Laboratory data

Experiment gives Li (polycrystal, for Li, 308 to 451 K) a diffusion prefactor D0 of 0.14 cm²/s.
Experiment gives Ni (interdiffusion, dilute Cu limit, for Cu, 1038 to 1339 K) a diffusion prefactor D0 of 0.4 cm²/s.
Experiments find that Au0.65Ag0.13Cu0.221 (ternary partial chemical diffusion coefficient D_AuAu, Cu as dependent component, for Au, 773 to 1043 K) has a diffusion prefactor D0 of 0.408 cm²/s.
Experiments find that Fe0.6Pt0.4 (polycrystal, for Pt, 1053 to 1693 K) has a diffusion prefactor D0 of 1.3 cm²/s.
Experiments find that Co (low-temperature term of two-exponential fit; ferromagnetic Q(1+0.032s^2), for Co, 923 to 1743 K) has a diffusion prefactor D0 of 0.146 cm²/s.
Experiment gives Ag (dilute impurity diffusion, for Pb) a diffusion prefactor D0 of 0.22 cm²/s.
Experiment gives Ge (for Sb, 1000 to 1200 K) a diffusion prefactor D0 of 3.6 cm²/s.
Experiment gives Fe (α, for N) a diffusion prefactor D0 of 0.014 cm²/s.
Experiments find that Ca5(PO4)3F (fluorapatite, chemical diffusion from silicate melt, for Pb, 1173 to 1523 K) has a diffusion prefactor D0 of 0.035 cm²/s.
Experiments find that AlSb (F-43m, zincblende, for Zn) has a diffusion prefactor D0 of 0.33 cm²/s.
Experiment gives Cr0.18Fe0.82 (polycrystal, for Cr, 1123 to 1693 K) a diffusion prefactor D0 of 0.46 cm²/s.
Experiments find that Al0.2184Ni0.7303Ti0.0513 (for Ni, 1173 to 1573 K) has a diffusion prefactor D0 of 0.085 cm²/s.